- Tl (P63/mmc, hcp): heat capacity (lab-measured) 27.8 J/(mol K)
- Au (mean over the temperature range, 273 to 373 K): heat capacity (lab-measured) 26.4 J/(mol K)